Values from experiment

compound, source, standard entropy [J/(mol K)]
"AlPO4 (berlinite, 298 K)", measured, 90.79
Lu (298 K), measured, 50.95
FeO (298 K), measured, 60.8
"Se (grey, 298 K)", measured, 42.4
Ca4Bi6O13 (298.15 K), measured, 574.1
"K2O (crIII, 298.15 K)", measured, 96
"C (graphite, 298 K)", measured, 5.716
"As (rhomb, 298 K)", measured, 35.7
SmCl3(H2O)6 (298 K), measured, 414
"Ce (γ, fcc, 298.15 K)", measured, 72
Al (298.15 K), measured, 28.83
"Nd (hexagonal, 298 K)", measured, 73
PtS (298 K), measured, 55.06
Pb3O4 (298 K), measured, 211.2